- As2S3: heat of fusion (experimental) 28.7 kJ/mol
- NH3(H2O) (solid): heat of fusion (experimental) 6.56 kJ/mol
- MnCl2: heat of fusion (experimental) 37.7 kJ/mol
- FeBr2 (P-3m1, C6 type): heat of fusion (experimental) 46 kJ/mol